{"formula": "Rb1.8(C59N)2 (P63/mmc, hexagonal, 298 K)", "source": "measured", "unit cell": "a = 9.81 Å, c = 16.06 Å"}
{"formula": "TiO (Fm-3m, cubic ordered Ti90O90, vacancy-ordered superstructure)", "source": "measured", "unit cell": "a = 12.54 Å"}
{"formula": "H2O (P63/mmc, ice I)", "source": "measured", "unit cell": "a = 4.48 Å, c = 7.31 Å"}
{"formula": "Mn0.03Ga0.97S1.485 (P63mc, wurtzite, solid solution quenched from 1000 °C)", "source": "measured", "unit cell": "a = 3.699 Å, c = 6.033 Å"}
{"formula": "SrS2O6(H2O)4 (P62, hexagonal)", "source": "measured", "unit cell": "a = 6.32 Å, c = 19.28 Å"}
{"formula": "TmBa2Cu3O6 (tetragonal, oxygen-deficient)", "source": "measured", "unit cell": "a = 3.849 Å, c = 11.788 Å"}
{"formula": "BeCo (cubic)", "source": "measured", "unit cell": "a = 2.611 Å"}
{"formula": "Tb4.66Si3O13 (P63/m, apatite)", "source": "measured", "unit cell": "a = 9.493 Å, c = 6.852 Å"}
{"formula": "Ti0.278Fe0.242Al0.480 (298 K)", "source": "measured", "unit cell": "a = 12.02 Å"}
{"formula": "UP2O7 (Pa-3, K6_1 type)", "source": "measured", "unit cell": "a = 8.63 Å"}
{"formula": "GeS (orthorhombic, GeS type)", "source": "measured", "unit cell": "a = 4.298 Å, b = 10.44 Å, c = 3.647 Å"}
{"formula": "Mn4Si7 (approximate, common to the higher manganese silicides)", "source": "measured", "unit cell": "a = 5.53 Å"}
{"formula": "Ca10O(PO4)6 (P63/m, H5_7 type)", "source": "measured", "unit cell": "a = 9.44 Å, c = 6.92 Å"}
{"formula": "BaCdAlF7 (BaMnGaF7 type)", "source": "measured", "unit cell": "a = 13.883 Å, b = 5.266 Å, c = 14.777 Å"}
{"formula": "YSi (TlI type, Amma setting)", "source": "measured", "unit cell": "a = 3.82 Å, b = 4.25 Å, c = 10.52 Å"}
{"formula": "NaAlSi3O8 (analbite (triclinic, disordered))", "source": "measured", "unit cell": "a = 8.23 Å"}
{"formula": "BeB2 (P6/mmm, hexagonal)", "source": "measured", "unit cell": "a = 9.81 Å, c = 9.57 Å"}
{"formula": "Mn2P (C22 type)", "source": "measured", "unit cell": "a = 6.09 Å, c = 3.46 Å"}
{"formula": "NbN (Fm-3m, B1 (rock-salt))", "source": "measured", "unit cell": "a = 4.38 Å"}
{"formula": "ZnIn2S4 (polytype III_b)", "source": "measured", "unit cell": "c = 37.02 Å"}
{"formula": "Li2B4O7 (I41cd, tetragonal)", "source": "measured", "unit cell": "a = 9.47 Å, c = 10.26 Å"}
{"formula": "PoO2 (Fm-3m, fluorite structure)", "source": "measured", "unit cell": "a = 5.69 Å"}
{"formula": "Hg3S2Cl2 (γ (kenhsuite), orthorhombic, metastable phase)", "source": "measured", "unit cell": "a = 9.349 Å"}
{"formula": "LaFeO3 (orthorhombic)", "source": "measured", "unit cell": "c = 5.53 Å"}